Values from experiment

composition	Debye temperature (measured) [K]
Ca3Al2(SiO4)3 (grossular garnet, 600 K)	811
Kr (solid)	69